GaN (P63mc, wurtzite, acceptor, approximate activation energy, for Mg) by measurement -> defect level above the valence band 170 meV
Cu2ZnSnS4 (acceptor, (-/0), assignment by comparison with theory, for Cu vacancy) by measurement -> defect level above the valence band 45 meV
GaN (P63mc, film, wurtzite, acceptor, for Mg, 2 K) by measurement -> defect level above the valence band 209 meV
GaP (acceptor, for Cd, 1.6 K) by measurement -> defect level above the valence band 96.5 meV
CdTe (acceptor on Cd site, 1s3/2 ground state, for Li) by measurement -> defect level above the valence band 58 meV
Si (acceptor, 0/-, substitutional, for Tl) by measurement -> defect level above the valence band 250 meV
ZnSe (acceptor, ion-implanted, from donor-acceptor pair emission, for Na) by measurement -> defect level above the valence band 100 meV
InN (film, acceptor, approximate, from band-to-band and free-to-acceptor peak separation, for Mg, 16 K) by measurement -> defect level above the valence band 61 meV
GaAs (film, acceptor, Mn on Ga site, approximate value, MBE layer, for Mn) by measurement -> defect level above the valence band 110 meV
GaAs (double donor, ++/+ transition, Ga site, for As antisite (EL2)) by measurement -> defect level above the valence band 520 meV
GaN (acceptor, for Hg, 78 K) by measurement -> defect level above the valence band 410 meV
InP (F-43m, zincblende, acceptor, for Ge) by measurement -> defect level above the valence band 210 meV